Laboratory data

Measurements on InP (high-frequency optical limit) yield a refractive index of 3.1.
By experiment, one obtains for Al0.25Ga0.25In0.5P (at 570 nm) a refractive index of 3.46.
By experiment, one obtains for Al2O3 (α, ruby, 0.05% Cr-doped, in the basal plane, 298 K) a refractive index of 1.763.
Measurements on CsTiOAsO4 (at 660 nm, greatest principal value, 298 K) yield a refractive index of 1.9519.
Measurements on Sr(OH)2(H2O)8 (at 589 nm, in the basal plane, 298 K) yield a refractive index of 1.499.
Measurements on PbMoO4 (at 671 nm, wulfenite, Li line, in the basal plane) yield a refractive index of 2.402.
By experiment, one obtains for Sm(BrO3)3(H2O)9 (at 486 nm, hexagonal, along c) a refractive index of 1.56.
By experiment, one obtains for KCl (at 5300 nm) a refractive index of 1.469.